In the laboratory, CoCrFeMnNi (polycrystal, fcc, laser printed, annealed 1100 C 3 h, water-quenched, 298 K) shows a Vickers hardness of 212 kgf/mm². According to lab measurements, Ca0.07Ba0.23Co3.95Ni0.05Sb12 (Im-3, polycrystal, filled skutterudite, 96% dense, ball milled and hot pressed, 298 K) has a Vickers hardness of 495 kgf/mm². According to lab measurements, B4C (100 g load, 298 K) has a Vickers hardness of 4200 kgf/mm². According to lab measurements, Ni3Al (Pm-3m, powder, L12, rapidly solidified powder, annealed at 800 C) has a Vickers hardness of 363 kgf/mm². In the laboratory, VSi2 (hexagonal, HV 0.1) shows a Vickers hardness of 1090 kgf/mm². According to lab measurements, Mo2C (hcp, microhardness, 50 g load) has a Vickers hardness of 1600 kgf/mm². In the laboratory, Ti (Ca-CaCl2 deoxidised, about 62 ppm O, 298 K) shows a Vickers hardness of 82 kgf/mm². In the laboratory, Fe60Ni15P16B6Al3 (amorphous) shows a Vickers hardness of 660 kgf/mm². In the laboratory, C (diamond) shows a Vickers hardness of 7500 kgf/mm². According to lab measurements, Mn has a Vickers hardness of 500 kgf/mm². According to lab measurements, Os (annealed) has a Vickers hardness of 800 kgf/mm². According to lab measurements, TiN (film, HV0.02, CVD layer on 42CrMo4 steel) has a Vickers hardness of 1775 kgf/mm². In the laboratory, SiC (ceramic) shows a Vickers hardness of 2200 kgf/mm². According to lab measurements, UIn0.2Ni4.8 (F-43m, UNi5 type) has a Vickers hardness of 587 kgf/mm². In the laboratory, ZrSi2 (orthorhombic, 0.2 kgf load) shows a Vickers hardness of 1063 kgf/mm². In the laboratory, MgO (Fm-3m, rock-salt) shows a Vickers hardness of 799 kgf/mm².